Measured properties

[lab-measured] Na3AlF6 (film, at 1500 nm, indicative, varies with preparation): refractive index = 1.35
[lab-measured] Zn3(PO4)2(H2O)4 (at 589 nm, hopeite, greatest principal value): refractive index = 1.599
[lab-measured] TiO2 (rutile): refractive index = 2.75
[lab-measured] AsS (α (realgar), middle principal value): refractive index = 2.59
[lab-measured] Ba3GeO5 (at 589 nm, tetragonal, least principal value): refractive index = 1.9
[lab-measured] TiO2 (P42/mnm, at 500 nm, rutile): refractive index = 2.71
[lab-measured] Nb0.67Ti0.33 (at 3000 nm, annealed 7 h at 1200 C): refractive index = 6.1
[lab-measured] CaTiO3 (at 590 nm, perovskite, orthorhombic, greatest principal value): refractive index = 2.38
[lab-measured] InP (at 399.9 nm, 740 K): refractive index = 3.6661
[lab-measured] ZrSiO4 (I41/amd, at 589 nm, zircon, along c): refractive index = 1.983
[lab-measured] Na2B4O7(H2O)5 (at 589 nm, tincalconite, single listed index): refractive index = 1.461
[lab-measured] PbCl2 (film, evaporated film, approximate): refractive index = 2.3